Reported measurements

In the laboratory, U (α, orthorhombic, for U, 853 to 923 K) shows a diffusion prefactor D0 of 0.002 cm²/s.
In the laboratory, Fe (α (bcc), impurity diffusion, for C) shows a diffusion prefactor D0 of 0.004 cm²/s.
According to lab measurements, Si (amorphous, 1H isotope, for H) has a diffusion prefactor D0 of 0.001 cm²/s.
According to lab measurements, Ag (lattice self-diffusion, for Ag) has a diffusion prefactor D0 of 0.67 cm²/s.